{"formula": "Th (high-temperature value, from half the Debye temperature up to it, calorimetric)", "source": "experimental", "Debye temperature [K]": 150}
{"formula": "Th (elastic, 0 K)", "source": "experimental", "Debye temperature [K]": 163}
{"formula": "Fe (high-T fit to heat capacity near half the Debye temperature, calorimetric)", "source": "experimental", "Debye temperature [K]": 420}
{"formula": "Se", "source": "experimental", "Debye temperature [K]": 153}
{"formula": "Te (low-temperature value)", "source": "experimental", "Debye temperature [K]": 139}
{"formula": "KBr (fit of Debye model to heat capacity, calorimetric)", "source": "experimental", "Debye temperature [K]": 177}
{"formula": "Os (low-temperature limit (0 K), calorimetric)", "source": "experimental", "Debye temperature [K]": 500}
{"formula": "NbB (traces of Nb3B2, calorimetric)", "source": "experimental", "Debye temperature [K]": 566}
{"formula": "Ar (solid, low-temperature limit, from T^3 specific heat, calorimetric)", "source": "experimental", "Debye temperature [K]": 92}
{"formula": "(Mo0.6Ru0.4)80P20 (amorphous, metallic glass, calorimetric)", "source": "experimental", "Debye temperature [K]": 265}
{"formula": "WC (hexagonal, computed per mole of metal atoms, not per mole of all atoms, calorimetric)", "source": "experimental", "Debye temperature [K]": 493}
{"formula": "Pb (Fm-3m, fcc, from low-temperature specific heat, calorimetric)", "source": "experimental", "Debye temperature [K]": 102}
{"formula": "Au (measured at about half the Debye temperature)", "source": "experimental", "Debye temperature [K]": 165}
{"formula": "Sc0.757In0.243 (P63/mmc, D0_19, fit at 9.98 T, lowered by magnetic T^3 contribution, calorimetric)", "source": "experimental", "Debye temperature [K]": 288}
{"formula": "As (R-3m, grey, 4.2 K)", "source": "experimental", "Debye temperature [K]": 282}
{"formula": "Zr0.55Al0.10Ni0.05Cu0.30 (amorphous, rapidly quenched ribbon, calorimetric)", "source": "experimental", "Debye temperature [K]": 250}